formula	linear thermal expansion coefficient (measured) [10⁻⁶/K]
Y2Ti2O7	8.6
V3Si (293 to 893 K)	8